Values from experiment

formula, source, Young's modulus [GPa]
"SiC (amorphous, film, low-modulus coating)", measured, 116
"Al2O3 (ceramic, not fully dense, 3690 kg/m3)", measured, 300
W (1366 K), measured, 359
"Al (maximum over directions, along [111])", measured, 76
"SiC (ceramic, hot-pressed, typical value)", measured, 440
"Tl (P63/mmc, α-Tl, hcp)", measured, 7.9
"SiO2 (ceramic, trigonal, polycrystal average computed from measured single-crystal data, 293 K)", measured, 95
"Au (approximate, sample dependent)", measured, 79